Reported measurements

When KMg3AlSi3O10(OH)2 (phlogopite, diffusion of water, for H2O) is measured, the activation energy of diffusion is 175 kJ/mol.
Researchers measured Ti0.1U0.9 (γ, chemical interdiffusion, for Ti-U, 1223 to 1348 K) and found that its activation energy of diffusion is 153 kJ/mol.
When Al (for Au, 642 to 928 K) is measured, the activation energy of diffusion is 116 kJ/mol.
Researchers measured Ag (polycrystal, for Al, 873 to 1223 K) and found that its activation energy of diffusion is 160 kJ/mol.